Values from experiment

Researchers measured Fe0.93Ga1.07O3 and found that its Curie temperature is 262 K.
Researchers measured MnCoAs and found that its Curie temperature is 350 K.
Researchers measured Fe0.888Zn0.112 and found that its Curie temperature is 981.3 K.
When GdAg0.3In0.7 is measured, the Curie temperature is 116 K.
When Ni2Ba2Fe12O22 (hexagonal ferrite (magnetoplumbite type)) is measured, the Curie temperature is 663 K.
Researchers measured Gd2AgIn and found that its Curie temperature is 122 K.
Researchers measured Rh1.6Ni0.4MnSn (Fm-3m, L2_1 Heusler) and found that its Curie temperature is 364 K.
Researchers measured Ni50Mn17.5Cu7.5Ga23.75Ge1.25 (approximate; first-order, coincides with martensitic transformation) and found that its Curie temperature is 317 K.